Values from experiment

Experiment gives CoAsS (cobaltite, mineral, specific gravity) a density of 6.3 g/cm³.

Experiment gives NdB6 (cubic, 298 K) a density of 4.93 g/cm³.

Experiments find that MgSe has a density of 4.268 g/cm³.

Experiment gives BeO (P63mc, wurtzite) a density of 3 g/cm³.